[measured] Nb (approximate): superconducting temperature = 9.4 K
[measured] TiN: superconducting temperature = 4.86 K
[measured] Pd17Se15 (polycrystal): superconducting temperature = 2.2 K
[measured] Pb0.5Eu0.3Gd0.2Mo6S8 (Chevrel): superconducting temperature = 14.4 K
[measured] HgBa2CaCu2O6 (maximum Tc, optimal doping): superconducting temperature = 127 K
[measured] Hg3TaF6: superconducting temperature = 7 K
[measured] Bi3Rh (orthorhombic, NiBi3 type): superconducting temperature = 3.2 K
[measured] V3Si (A15): superconducting temperature = 17.1 K
[measured] PdAuScAl (F-43m, polycrystal, LiMgPdSn type, zero field, approximate): superconducting temperature = 3 K
[measured] YBa2Cu3O7 (film, oxygen slightly deficient (O7-x), x not stated; c-axis film on SrTiO3): superconducting temperature = 91 K
[measured] Hg (β, body-centred tetragonal): superconducting temperature = 3.949 K
[measured] Zr0.5Nb0.5: superconducting temperature = 10.3 K
[measured] PbMo6S8 (R-3, Chevrel phase): superconducting temperature = 15 K
[measured] Sn (film, thin layers): superconducting temperature = 6.1 K
[measured] ThOs3B2 (orthorhombic): superconducting temperature = 3 K
[measured] TiN (Fm-3m, film, B1, sputtered film, within 2 at% N of stoichiometry): superconducting temperature = 5 K
[measured] Tl2Ba2CuO6 (I4/mmm, ceramic, Tl-2201, tetragonal, oxygen content not fixed at 6; annealed at 813 K in Ar and quenched): superconducting temperature = 65 K
[measured] Ag7O8(NO3) (clathrate): superconducting temperature = 1 K
[measured] SrPt2Sb2 (polycrystal, arc-melted; structure differs from tetragonal CaBe2Ge2 type): superconducting temperature = 2.1 K
[measured] Ti0.3V0.7 (bcc): superconducting temperature = 8 K
[measured] PuCoGa5 (tetragonal): superconducting temperature = 18 K
[measured] MoC (cubic, rapidly quenched from the melt): superconducting temperature = 13 K
[measured] YBa2Cu3O7 (Y-123, orthorhombic): superconducting temperature = 92 K
[measured] Sn (I41/amd, film, white tin, film 0.5-1.1 um thick): superconducting temperature = 3.88 K
[measured] UAl2Si2: superconducting temperature = 1.34 K
[measured] Nb0.756Al0.244 (Pm-3n, A15, annealed, 50% of transition): superconducting temperature = 18.3 K
[measured] MgB2 (P6/mmm, polycrystal, onset of Meissner effect, 10 Oe): superconducting temperature = 39 K
[measured] YBa2Cu3O6.9 (near-optimal oxygen content, x about 0.1): superconducting temperature = 93 K
[measured] Bi2Sr2CaCu2O8 (Bi-2212, oxygen content unspecified; sample with superconductivity only in Cu-O layers): superconducting temperature = 89 K
[measured] HgBa2CaCu2O6.10 (Hg1212, onset): superconducting temperature = 93 K
[measured] La: superconducting temperature = 4.7 K
[measured] FeTe0.8S0.2 (P4/nmm, tetragonal, zero resistance): superconducting temperature = 7.8 K